Experiment gives CuScO2 (film, p-type) a band gap of 3.5 eV.

Experiment gives MgTi2O5 (298 K) a band gap of 3.6 eV.

Experiments find that InAs (direct (Γ), extrapolated to 0 K, 0 K) has a band gap of 0.42 eV.

Experiments find that SiO2 (amorphous, film, film 0.8-7.8 nm thick on Si(001), O 1s energy-loss spectrum) has a band gap of 8.9 eV.

Experiments find that P (black, electrical and photoconductivity measurements) has a band gap of 0.31 eV.

Experiment gives Li6.4Cd4.8Sn4Se16 (orthorhombic) a band gap of 1.95 eV.

Experiment gives AgCl a band gap of 3.3 eV.

Experiment gives ZnS (hexagonal, direct, 300 K) a band gap of 3.91 eV.

Experiments find that TlGaTe2 (indirect) has a band gap of 1.2 eV.

Experiments find that Cu2O (approximate value) has a band gap of 2.2 eV.

Experiment gives AlAs (F-43m, zincblende, indirect (X valley), low temperature) a band gap of 2.24 eV.

Experiments find that TiOBr (Pmmn, bulk) has a band gap of 1.65 eV.

Experiment gives CuSbS2 (film, chalcostibite, p-type) a band gap of 1.52 eV.

Experiments find that GaN (direct, 298 K) has a band gap of 3.45 eV.

Experiment gives InAs (direct, Varshni fit extrapolated to 0 K, transmission, 0 K) a band gap of 0.43 eV.

Experiment gives CdIn2Se4 (P-42m, pseudocubic, indirect, optical, 300 K) a band gap of 1.61 eV.